[experimental] La0.80Sr0.20CrO3 (1s, C 1s at 284.8 eV, for O): core-level binding energy = 529.4 eV
[experimental] Mo (Mo 3d, component peak on worn CrMoN film surface, for Mo): core-level binding energy = 228 eV
[experimental] Yb (4d5/2, for Yb): core-level binding energy = 184 eV
[experimental] Be (1s, relative to Fermi level, for Be): core-level binding energy = 111.3 eV
[experimental] Os (3d5/2, for Os): core-level binding energy = 1960 eV
[experimental] P (red, 2p, for P): core-level binding energy = 130.2 eV
[experimental] CeO2 (Ce 3d, after treatment in air at 550 °C, for Ce): core-level binding energy = 881.7 eV
[experimental] Sr (4s, for Sr): core-level binding energy = 38.9 eV
[experimental] Tb (3d3/2, for Tb): core-level binding energy = 1276 eV
[experimental] Co (L1 (2s), for Co): core-level binding energy = 925.6 eV
[experimental] K3Cr(OH)6Mo6O18(H2O)7 (2p3/2, C 1s = 285.0 eV reference, for K): core-level binding energy = 293 eV
[experimental] Fe3C (C 1s, for C): core-level binding energy = 284.1 eV
[experimental] As4S4 (2p3/2, for As): core-level binding energy = 1325.1 eV
[experimental] Cd (4p, for Cd): core-level binding energy = 63.9 eV
[experimental] AgIO4 (powder, 3d5/2, for Ag): core-level binding energy = 367.6 eV
[experimental] Nd (4s, for Nd): core-level binding energy = 319.2 eV
[experimental] MoS2 (powder, 3d3/2, poorly crystalline powder, for Mo): core-level binding energy = 232.3 eV
[experimental] Si (2s, for Si): core-level binding energy = 151 eV
[experimental] Al2O3 (Al 2p, surface layer on corroded Cu-Ni-Al alloy with CeO2, for Al): core-level binding energy = 75 eV
[experimental] CdO (3d5/2, for Cd): core-level binding energy = 404.2 eV
[experimental] Sn0.95Mn0.05O2 (P42/mnm, film, rutile, 3d5/2, C 1s set to 285 eV, for Sn): core-level binding energy = 486.54 eV
[experimental] La0.7Ca0.3MnO3 (3p, Mn4+ component, for Mn): core-level binding energy = 49.4 eV
[experimental] Tl2Ba2Ca2Cu3O10 (3d5/2, for Ba): core-level binding energy = 779.4 eV
[experimental] BaTiO3 (film, 1s, sol-gel film annealed at 80 C, hexagonal nanocrystals in amorphous phase, for O): core-level binding energy = 529.02 eV
[experimental] Cr (3p, for Cr): core-level binding energy = 43.2 eV
[experimental] Pd (3d5/2, for Pd): core-level binding energy = 334.6 eV
[experimental] Ta (4f7/2, metallic Ta in oxide film, C 1s at 285 eV, for Ta): core-level binding energy = 21.7 eV
[experimental] CsF (3d3/2, for Cs): core-level binding energy = 738.6 eV
[experimental] Nb (3p3/2, for Nb): core-level binding energy = 360.6 eV
[experimental] Sm (4d, doublet unresolved, for Sm): core-level binding energy = 129 eV
[experimental] PbCN2 (4f7/2, for Pb): core-level binding energy = 137.5 eV
[experimental] Cu (3p, Mg K-alpha source, for Cu): core-level binding energy = 75.13 eV